| composition | longitudinal speed of sound [km/s], experimental |
|---|---|
| PbS (galena) | 3.77 |
| FeS2 (pyrite) | 7.9 |
| Cu (isotropic average from elastic moduli, 298 K) | 4.86 |
| SiO2 (quartz) | 5.65 |
| Cr0.972Fe0.028 (along [100], 293 K) | 7 |
| Al2O3 (α) | 11.15 |
| Al2O3 (along [100]) | 11.03 |
| KI (along [110], 293 K) | 2.51 |
| Cd | 3.2 |
| Al (298 K) | 6.36 |
| H2O (polycrystal, ice, 273 K) | 3.98 |
| MgAl2O4 (spinel, isotropic polycrystalline average) | 9.93 |
| KCl (Fm-3m, sylvite) | 3.88 |
| SiO2 (polycrystal, coesite, bulk density 2.92 g/cm3) | 7.53 |
| As2S5 (amorphous) | 2.22 |
| Sn (approximate) | 3.3 |
| Th (cubic, along [110], 298 K) | 3.07 |
| Mg3Al2Si3O12 (Ia-3d, pyrope, isotropic average from elastic moduli, 298 K) | 9.12 |
| ZnS (F-43m, zincblende) | 5.2 |
| C (Fd-3m, diamond, along [-4 1 10], 298 K) | 17.85 |
| Cu (isotropic medium value, 298 K) | 4.69 |
| CdSe (piezoelectrically active mode, 300 K) | 3.86 |
| Mg0.88Fe0.12SiO3 (orthopyroxene) | 7.87 |
| ZnS (sphalerite, mean value for mineral) | 5.31 |
| TiO2 (P42/mnm, rutile) | 9.21 |
| CaO (Fm-3m, polycrystal, rock salt) | 8.12 |
| CaMg(CO3)2 (dolomite, isotropic polycrystalline average) | 7.05 |
| GaAs (along [111], 293 K) | 5.4 |
| AlSb (F-43m, zincblende, along [100]) | 4.53 |
| MnTe (hexagonal, in 40 kOe magnetic field, 306 K) | 3.32 |
| KCl0.618Br0.382 (Fm-3m, rock salt, Hill average from single-crystal constants, 298 K) | 3.522 |
| Pb (along [110]) | 2.43 |